Laboratory data

compound & method & diffusion prefactor D0 [cm²/s] \\
\hline
Si (for As, 1123 to 1423 K) & experiment & 60 \\
Na (bcc, monovacancy term of two-exponential fit, for Na) & experiment & 0.004 \\
Fe3Al (A2/B2, approximate composition, for Cr) & experiment & 8.6 \\
InSb (for Sn, 570 to 770 K) & experiment & 1.3e-06 \\
Ti (beta, iodide Ti, for Cr, 1198 to 1473 K) & experiment & 0.01 \\
Nb (bcc, dilute solution, for C) & experiment & 0.004 \\
Ag (infinite dilution, for Cd) & experiment & 0.44 \\
Ti (Im-3m, β, above about 1200 C, for P) & experiment & 5 \\
Ag (Fm-3m, fcc, lattice self-diffusion, for Ag) & experiment & 0.04 \\
W (for W, 2273 to 3501 K) & experiment & 0.7 \\
Ti (polycrystal, β, for Fe, 1273 to 1473 K) & experiment & 0.0056 \\
Fe (α, dilute, for C) & experiment & 0.02 \\
PbSe (for Se, 923 to 1123 K) & experiment & 2.1e-05 \\
Se (for Fe, 490 K) & experiment & 1e-05 \\
Fe (γ, for C) & experiment & 0.23 \\
U (polycrystal, gamma, for Mn, 1060 to 1212 K) & experiment & 0.000181 \\
Si (self-diffusion, intrinsic Si, above 1050 C, for Si) & experiment & 1500 \\
GaAs (high As pressure, for S) & experiment & 0.0185 \\
Ge (for Ga, 973 to 1173 K) & experiment & 20 \\
Zn (hcp, for Zn) & experiment & 0.1 \\
Au (Fm-3m, fcc, lattice self-diffusion, for Au) & experiment & 0.04 \\
TiO2 (P42/mnm, rutile, for Ti, along a, 1470 to 1783 K) & experiment & 0.0024 \\
VC0.87 (for C) & experiment & 0.05 \\
Cu0.996Sn0.004 (polycrystal, for Cu, 1005 to 1145 K) & experiment & 0.4 \\